## Co2SiO4 (700 K)
Lab-measured results
elastic constant C66: 60.8 GPa

## Na0.91Ca0.09Al1.09Si2.91O8 (plagioclase, natural An9, finely twinned, treated as monoclinic, X=a Y=b Z=c*)
Lab-measured results
elastic constant C66: 31.1 GPa

## NbO2 (293 K)
Lab-measured results
elastic constant C66: 57 GPa

## TiO2 (P42/mnm, rutile, 473 K)
Lab-measured results
elastic constant C66: 180.2 GPa

## Ca(OH)2 (P-3m1, portlandite)
Lab-measured results
elastic constant C66: 31.55 GPa

## Zr (hexagonal)
Lab-measured results
elastic constant C66: 36 GPa

## CaSO4 (anhydrite)
Lab-measured results
elastic constant C66: 9.26 GPa

## BaSO4 (barite, 298 K)
Lab-measured results
elastic constant C66: 25.5 GPa

## KH2PO4 (293 K)
Lab-measured results
elastic constant C66: 6.24 GPa

## SiO2 (α-quartz, 298 K)
Lab-measured results
elastic constant C66: 39.88 GPa

## In (tetragonal, 293 K)
Lab-measured results
elastic constant C66: 12.2 GPa

## BaTiO3 (tetragonal, constant electric field, 298 K)
Lab-measured results
elastic constant C66: 127 GPa

## Zr (P63/mmc, α, 298 K)
Lab-measured results
elastic constant C66: 35.3 GPa

## U (orthorhombic, 293 K)
Lab-measured results
elastic constant C66: 74.54 GPa

## La3Ga5SiO14 (langasite)
Lab-measured results
elastic constant C66: 42.3 GPa

## KH2PO4 (tetragonal)
Lab-measured results
elastic constant C66: 6.3 GPa

## Mg2SiO4 (β)
Lab-measured results
elastic constant C66: 98 GPa

## Li2SO4(H2O) (293 K)
Lab-measured results
elastic constant C66: 27.7 GPa

## SiO2 (α, 298 K)
Lab-measured results
elastic constant C66: 39.85 GPa

## Cd
Lab-measured results
elastic constant C66: 36.5 GPa

## CeIrIn5 (tetragonal, 295 K)
Lab-measured results
elastic constant C66: 42 GPa

## GaN (P63mc, wurtzite, GaN substrate)
Lab-measured results
elastic constant C66: 118 GPa

## Mg2SiO4 (forsterite, 298 K)
Lab-measured results
elastic constant C66: 80.88 GPa

## MnF2 (P42/mnm, rutile)
Lab-measured results
elastic constant C66: 69.4 GPa